Laboratory data

By experiment, one obtains for Si (n-type, ideality factor 1.11, with Au, 290 K) a Schottky barrier for electrons of 0.8 eV.
By experiment, one obtains for SiC (P63mc, (0001) face, 4H, Si face, zero-field barrier, with Ti) a Schottky barrier for electrons of 0.8 eV.
Measurements on SiO2 (amorphous, film, effective barrier, wet thermal oxide, forming gas annealed 400 C 20 min, before irradiation, with Al) yield a Schottky barrier for electrons of 3.1 eV.
By experiment, one obtains for GaN (chemically cleaned, air-exposed surface, with Ni) a Schottky barrier for electrons of 0.9 eV.
Measurements on Al2O3 (film, 2.5 nm thermally grown AlOx tunnel barrier, with Al, 77 K) yield a Schottky barrier for electrons of 2 eV.
Measurements on SiC (3C, n-type, with Ti) yield a Schottky barrier for electrons of 0.4 eV.
By experiment, one obtains for SrBi2Ta2O9 (film, Pt/SBT/Pt capacitor, with Pt) a Schottky barrier for electrons of 0.8 eV.
Measurements on Si (n-type, low doping, no interlayer, with Ti) yield a Schottky barrier for electrons of 0.47 eV.